{"formula": "UP2O7 (Pa-3, K6_1)", "source": "experimental", "unit cell": "a = 8.61 Å"}
{"formula": "InSb (cubic)", "source": "experimental", "unit cell": "a = 6.474 Å"}